| formula | diffusion coefficient [cm²/s], experimental |
|---|---|
| InSb (approximate value, for Pb, 773 K) | 2.7e-15 |
| Ag2S (β, for Ag, 452 K) | 3.8e-07 |
| Al (interdiffusion, 0.5 at.% Si initially, for Si, 873 K) | 9.3e-09 |
| NiOOH (for H, 298 K) | 5e-11 |
| Fe5C2 (Hägg carbide, self-diffusion, from carbide formation kinetics, for C, 773 K) | 8.5e-14 |
| Cr2O3 (approximate literature value, for H, 293 K) | 8e-18 |
| GaAs (10:1 GaS-As source, for S, 1133 to 1173 K) | 2e-13 |
| La2Cu0.5Ni0.5O4 (K2NiF4 type, tracer self-diffusion, oxygen-hyperstoichiometric (O4+delta), for O, 1073 K) | 3.6e-07 |
| Ag0.87Pd0.13 (partial (intrinsic) coefficient in chemical gradient, for Pd, 1048 K) | 3.77e-11 |
| AlN (approximate, substitutional impurity, for Si, 1723 K) | 5e-14 |
| CoO (self-diffusion, Co-deficient, O2 pressure 111.458 hPa, for Co, 1273 K) | 1.4e-09 |
| La0.80Sr0.20MnO3 (oxygen tracer diffusion, for O, 973 K) | 3.1e-16 |
| Ni0.826Cr0.097Al0.077 (ternary interdiffusion, diagonal term AlAl, Ni as solvent, for Al, 1373 K) | 2.37e-10 |
| Fe (austenite, 2 at% C, for C, 1273 K) | 3.48e-07 |
| Ni81P19 (amorphous, apparent, charging current 20 mA/cm2, for H, 298 K) | 1.38e-10 |
| Ag (volume self-diffusion at 0.9 of melting point, for Ag, 1111 K) | 8.5e-10 |
| CoO (chemical diffusion coefficient, Cr-doped x=1.04e-3, in air, for Co, 1573 K) | 8.66e-06 |
| Si (for As, 1273 K) | 5e-15 |
| SiO2 (amorphous, for Na, 573 K) | 2.8e-11 |
| Fe (for N, 1373 K) | 4e-07 |
| Ge (for Ag, 1123 K) | 9e-07 |
| Si (for Ir, 1429 K) | 1e-06 |
| LiNi0.8Co0.15Al0.05O2 (layered, approximate, for Li, 298 K) | 2e-10 |
| Si (for B, 1373 K) | 3e-13 |